Measured properties

composition & method & unit cell \\
\hline
PNCa3 (orthorhombic antiperovskite, GdFeO3 type, Pnma setting) & experiment & a = 6.71 Å, b = 9.45 Å, c = 6.66 Å \\
SnO2 (P42/mnm, film, rutile, sputtered at normal incidence, annealed at 500 °C) & experiment & a = 4.76 Å, c = 3.19 Å \\
Mg6Al2Si7O22(OH)2 & experiment & a = 18.43 Å, b = 17.81 Å, c = 5.27 Å \\
TlSc3C (Pm-3m, cubic antiperovskite) & experiment & a = 4.52 Å \\
Sr(Cu0.5W0.5)O3 (perovskite type, tetragonal) & experiment & a = 7.66 Å, c = 8.4 Å \\
CeNb3O9 (orthorhombic A-site-deficient perovskite, high-temperature phase) & experiment & a = 3.9 Å, b = 3.92 Å, c = 7.88 Å \\
Mg0.32Er0.68 (Im-3m, β, W type (bcc)) & experiment & a = 3.81 Å \\
Ga2Se3 (defect sphalerite) & experiment & a = 5.42 Å \\
Nd3B2N4 (orthorhombic) & experiment & b = 6.28 Å \\
Cu2ZnGeS4 (orthorhombic) & experiment & a = 7.5 Å \\
Nb5Si3 (I4/mcm, β, W5Si3 type) & experiment & a = 10.04 Å, c = 5.08 Å \\
HfRe2 (P63/mmc, C14) & experiment & a = 5.25 Å, c = 8.59 Å \\
MoNbTaW (Im-3m, bcc) & experiment & a = 3.21 Å \\
Li7Sn2 (Ge2Li7 type) & experiment & a = 9.8 Å, b = 13.8 Å, c = 4.75 Å \\
KAlSi3O8 (sanidine, 298 K) & experiment & a = 8.6 Å, b = 13.03 Å, c = 7.18 Å \\
CaCO3 (P63/mmc, vaterite) & experiment & a = 7.16 Å, c = 16.98 Å \\